## Na2SO4 (given as specific gravity)
Experimental results
density: 2.7 g/cm³